Laboratory data

formula & method & unit cell \\
\hline
YBa2Cu3O7 (powder, orthorhombic 123, slow-cooled in oxygen) & experiment & a = 3.819 Å, b = 3.884 Å, c = 11.68 Å \\
NH4Ca(PO3)3 (P-6c2, powder, benitoite type) & experiment & a = 6.887 Å, c = 10.448 Å \\
Na (Im-3m, bcc, 78 K) & experiment & a = 4.235 Å \\
FePSe (arsenopyrite type, 298 K) & experiment & b = 5.74 Å \\
PrBa2Cu2.4Co0.6O7 (ceramic, oxygen content 7-δ) & experiment & a = 3.935 Å, b = 3.937 Å, c = 11.717 Å \\
Cd(CN)2 (P-43m, cubic) & experiment & a = 6.32 Å \\
Mg6Cr2(OH)16(CO3)(H2O)4 (barbertonite, hexagonal) & experiment & a = 6.18 Å, c = 15.55 Å \\
HgF2 (Fm-3m, fluorite type) & experiment & a = 5.54 Å \\
Sr2(VO)(PO4)2 & experiment & a = 6.744 Å, b = 15.866 Å, c = 7.032 Å \\
Ga (A11) & experiment & a = 4.523 Å, b = 7.661 Å, c = 4.524 Å \\
TlCrO3 (GdFeO3 type perovskite) & experiment & a = 5.302 Å, b = 5.405 Å, c = 7.647 Å \\
CdCl2 (R-3m, C19) & experiment & a = 3.86 Å, c = 17.5 Å \\
YbNi0.6Ge1.4 (P6/mmm, AlB2 type) & experiment & a = 4.193 Å, c = 3.965 Å \\
Ca5(PO4)3(OH) (P63/m, hexagonal hydroxyapatite) & experiment & a = 9.419 Å \\
AlSbO4 (P42/mnm, rutile) & experiment & a = 4.51 Å, c = 2.961 Å \\
Sb2AsS2 (paakkonenite) & experiment & a = 10.75 Å, b = 3.959 Å, c = 12.49 Å \\
Cs3Fe2F9 (P63/mmc, Cs3Fe2F9 type) & experiment & a = 6.345 Å, c = 14.82 Å \\
MoSe2 (R3m, 3R) & experiment & a = 3.296 Å \\
LaCu3Mn4O12 (Im-3, cubic AA'3B4O12-type perovskite) & experiment & a = 7.327 Å \\
Cu2CdSiTe4 (tetragonal) & experiment & c = 11.811 Å \\
TmH3 (hexagonal) & experiment & a = 3.599 Å, c = 6.489 Å \\
Ni3C (h.c.p. Ni atoms, interstitial A3 type) & experiment & a = 2.651 Å, c = 4.338 Å \\
VH0.94 (β, body-centred tetragonal) & experiment & a = 3.02 Å, c = 3.36 Å \\
MoTc (Pm-3n, β-W type) & experiment & a = 4.943 Å \\